YVO4 (I41/amd, at 1064 nm, zircon, Nd-doped laser crystal, in the basal plane) by measurement -> refractive index 1.958
CdS (at 3390 nm, along c) by measurement -> refractive index 2.292
SiO2 (amorphous, film, near-infrared) by measurement -> refractive index 1.444
BaSO4 (at 589 nm, greatest principal value) by measurement -> refractive index 1.6484
CaAl2Si2O8 (at 589 nm, anorthite) by measurement -> refractive index 1.583
Si (below the absorption edge) by measurement -> refractive index 3.4
Sr(OH)2 (at 589 nm, middle principal value) by measurement -> refractive index 1.599
CdS (at 1000 nm, uniaxial crystal, along c) by measurement -> refractive index 2.352
CdS (at 630 nm, 6mm, in the basal plane) by measurement -> refractive index 2.46
NaFe9(OH)10(PO4)6(H2O)5 (at 589 nm, greatest principal value) by measurement -> refractive index 1.805
K2Nb1.88Ti0.10Zr0.02Si4O13.88F0.12 (P4bm, at 589 nm, rippite, along c) by measurement -> refractive index 1.747
MgCO3(H2O)2 (at 589 nm, barringtonite, triclinic, single value) by measurement -> refractive index 1.473
BeSO4(H2O)4 (at 415.4 nm, along c, 298 K) by measurement -> refractive index 1.4431
GaN (P63mc, wurtzite, far infrared, below TO phonon (static), in the basal plane, 298 K) by measurement -> refractive index 3.1
K2Mg(SO4)2(H2O)6 (at 589 nm, monoclinic, greatest principal value) by measurement -> refractive index 1.476
MgB6O10(H2O)5 (at 589 nm, aksaite) by measurement -> refractive index 1.503
CdS0.18Se0.82 (at 694 nm) by measurement -> refractive index 2.6
ZnS (uniaxial polymorph, typical value, along c) by measurement -> refractive index 2.358
S4N4 (monoclinic) by measurement -> refractive index 2.046
Pt(NH3)3Br2 (greatest principal value) by measurement -> refractive index 1.829
CsBr (at 3000 nm) by measurement -> refractive index 1.669
H2Na2Ca(PO4)2(H2O)3 (at 589 nm, greatest principal value) by measurement -> refractive index 1.506
(NH4)2PtCl4 (at 589 nm, along c) by measurement -> refractive index 1.574
SiC (P63mc, 6H, infrared, in the basal plane, 300 K) by measurement -> refractive index 2.55